Measured properties

formula, source, bond length [Å]
"Pr2W2O9 (P21/c, shortest Pr(1)-O distance, for Pr-O)", experimental, 2.3
"Mg2SiO4 (Pnma, forsterite, Mg(1)-O(3), two bonds, for Mg-O)", experimental, 2.1
"Ge0.77Si0.23 (amorphous, hydrogenated alloy (a-Ge-Si:H), for Ge-Si)", experimental, 2.4
"KH2PO4 (disordered half-hydrogen model, for O-H, 298 K)", experimental, 1.1
"K2UF6 (P-62m, β1, shared (bridging) F, for U-F)", experimental, 2.4
"N2H6F2 (solid, for N-N)", experimental, 1.4
AgCl (for Ag-Cl), experimental, 2.8
"CaAl2Si2O8 (P-1, anorthite, mean of T1ozi site, for Al-O)", experimental, 1.7
"PF5 (axial bond, for P-F, 109 K)", experimental, 1.6
"Mg(ClO2)2(H2O)6 (P42mc, Cl(1) site, for Cl-O)", experimental, 1.5
SrS (for Sr-S), experimental, 3
"AuAl2 (Fm-3m, fluorite, for Au-Al)", experimental, 2.6
"CuSO4(H2O)5 (water 5, H2, for O-H)", experimental, 0.96
"GeS2 (amorphous, for Ge-S)", experimental, 2.2
"Cu(NH3)2(N3)2 (short equatorial bonds of elongated CuN6 octahedron, for Cu-N)", experimental, 2
"V (for V-V, 303 K)", experimental, 2.6